Measured properties

composition	reflectance (experimental) [%]
Ir (at 10490 nm)	96
Ni (Fm-3m, at 3000 nm, fcc)	87
FeCr2S4 (Fd-3m, at 400 nm, daubréelite)	33
Au (at 1060 nm, mainly polished surfaces, 298 K)	98
Pd (at 1000 nm, polished, near-normal incidence)	75
Cu5FeS4 (at 540 nm, bornite)	21
Ag (film, at 8000 nm)	100
ZnTe (at 54700 nm, reststrahlen peak maximum, 298 K)	88